Laboratory data

- B4C (ceramic, hot pressed, 0.8% voids): longitudinal speed of sound (lab-measured) 13.78 km/s
- Cr (quasi-isotropic, 298 K): longitudinal speed of sound (lab-measured) 6.612 km/s
- LiNbO3 (trigonal, Hill average of single-crystal constants, adiabatic, 293 K): longitudinal speed of sound (lab-measured) 6.617 km/s
- NaClO3 (cubic, Hill average of single-crystal constants, 298 K): longitudinal speed of sound (lab-measured) 4.209 km/s
- SrTiO3 (cubic, along [111], 298 K): longitudinal speed of sound (lab-measured) 8.141 km/s
- Ag: longitudinal speed of sound (lab-measured) 3.63 km/s
- LiNbO3 (trigonal 3m, 36° Y cut, piezoelectrically stiffened, along 36° rotated Y): longitudinal speed of sound (lab-measured) 7.36 km/s
- LiC6 (stage 1, along c): longitudinal speed of sound (lab-measured) 6.28 km/s